Experimental results

When KFe3AlSi3O10(OH)2 (C2/m, annite-1M, synthetic end-member) is measured, the density is 3.334 g/cm³.
When Au (specific gravity relative to water) is measured, the density is 19.4 g/cm³.
Researchers measured (Al2O3)4(H2O) (akdalaite, calculated from X-ray cell) and found that its density is 3.673 g/cm³.
Researchers measured Yb2O3 (Ia-3, D5_3) and found that its density is 9.175 g/cm³.
Researchers measured Cu2FeSnSe4 (tetragonal, calculated from X-ray cell) and found that its density is 5.59 g/cm³.
Researchers measured Ca2BAsO4(OH)4 (cahnite) and found that its density is 3.16 g/cm³.
Researchers measured TlBr (BCC, 300 K) and found that its density is 7.56 g/cm³.
When EuSe (Fm-3m, halite) is measured, the density is 6.45 g/cm³.
When CsClO3 (293 K) is measured, the density is 3.626 g/cm³.
Researchers measured Mn0.5NbS2 (hexagonal) and found that its density is 4.71 g/cm³.
Researchers measured Ca1.5Pr0.5MnO4 (tetragonal, calculated from lattice constants) and found that its density is 4.83 g/cm³.
When U2N2Te (I4/mmm, (Na0.25Bi0.75)2O2Cl type) is measured, the density is 10.64 g/cm³.
Researchers measured S (average for the mineral) and found that its density is 2.07 g/cm³.
Researchers measured Rh50Al47Cu3 (Pm-3m, CsCl-type B2) and found that its density is 8.1 g/cm³.
Researchers measured SrCO3 (strontianite) and found that its density is 3.784 g/cm³.
When Zn (P63/mmc, calculated from X-ray cell) is measured, the density is 7.135 g/cm³.